Task: give the experimental result for Mg5Hg3 (P63/mcm, Mn5Si3 type).
Answer: unit cell a = 8.26 Å, c = 5.931 Å

Task: give the experimental result for Ho2Sn2O7 (Fd-3m, pyrochlore).
Answer: unit cell a = 10.374 Å

Task: give the experimental result for Cr3Ir (Pm-3n, A15).
Answer: unit cell a = 4.678 Å

Task: give the experimental result for Hg0.66Pb0.33Ba2Ca2Cu3O8 (1223, nominal composition).
Answer: unit cell a = 3.849 Å, c = 15.86 Å